When PbSe (77 K) is measured, the electron mobility is 3 m²/(V s).
Researchers measured AlAs (300 K) and found that its electron mobility is 0.018 m²/(V s).
Researchers measured SiC (P63mc, film, 4H, maximum value, unintentionally doped n-type epilayer, total N 3e15 cm-3, Hall, 50 K) and found that its electron mobility is 2 m²/(V s).
When ZnSe (cubic, 298 K) is measured, the electron mobility is 0.052 m²/(V s).
Researchers measured InAs (F-43m, 1e+19 carriers per cm³, zincblende, 77 K) and found that its electron mobility is 2 m²/(V s).
Researchers measured In0.53Ga0.47As (film, 2.3e+14 carriers per cm³, undoped, at 1.42 T, epitaxial on InP, Hall, 300 K) and found that its electron mobility is 0.696 m²/(V s).
When Hg0.8Cd0.2Te (298 K) is measured, the electron mobility is 1.03 m²/(V s).
Researchers measured Si (298 K) and found that its electron mobility is 0.17 m²/(V s).